K0.8Fe1.6Se2 (245 phase, sqrt5 x sqrt5 Fe-vacancy order) by measurement -> magnetic order antiferromagnetic
Ge0.92Mn0.08Te (polycrystal, 1.5e+21 carriers per cm³, rhombohedrally distorted NaCl) by measurement -> magnetic order ferromagnetic
Mn3Sn2 by measurement -> magnetic order ferromagnetic
Ca3CoMnO6 (E-type up-up-down-down chains) by measurement -> magnetic order antiferromagnetic
HoNi2B2C (coexisting with superconductivity) by measurement -> magnetic order antiferromagnetic
Dy (basal plane ferromagnet) by measurement -> magnetic order ferromagnetic
NiPS3 (zigzag type) by measurement -> magnetic order antiferromagnetic
ErCrO3 (Pnma, powder, perovskite, Cr3+ sublattice ordering) by measurement -> magnetic order antiferromagnetic
NiCl2 (ferromagnetic layers coupled antiferromagnetically, metamagnetic) by measurement -> magnetic order antiferromagnetic
Ba4Mn3N6 (polycrystal) by measurement -> magnetic order antiferromagnetic
Fe (Fm-3m, γ (fcc), coherent metastable precipitates in Cu matrix) by measurement -> magnetic order antiferromagnetic
Cs2IrCl6 (Fm-3m) by measurement -> magnetic order antiferromagnetic
Mn (α-bcc) by measurement -> magnetic order antiferromagnetic
Cr11Ge19 (Mn11Si19 type) by measurement -> magnetic order ferromagnetic
FeCo3N (γ'-Fe4N type, disordered metal sites) by measurement -> magnetic order ferromagnetic
Fe2O3 (α, hematite, canted) by measurement -> magnetic order antiferromagnetic
NdRh2Ge2 by measurement -> magnetic order antiferromagnetic
CeRhGe2 by measurement -> magnetic order antiferromagnetic
MnAu4 (I4/m, Ni4Mo type, ordered state) by measurement -> magnetic order ferromagnetic
Fe2O3 (hematite, canted, weak net magnetisation, 298 K) by measurement -> magnetic order antiferromagnetic
GdBaCo2O5.5 (zero field, below the FM-AF transition) by measurement -> magnetic order antiferromagnetic
CuCr2Se3Br by measurement -> magnetic order ferromagnetic
GdFe2Si2 (1.2 K) by measurement -> magnetic order antiferromagnetic
CaFeF5 by measurement -> magnetic order antiferromagnetic